Measured properties

[lab-measured] SiO2 (amorphous, film, for Au, 1273 to 1573 K): diffusion prefactor D0 = 1.5e-07 cm²/s
[lab-measured] Ge (interstitial diffusion, for Au): diffusion prefactor D0 = 3.5e-06 cm²/s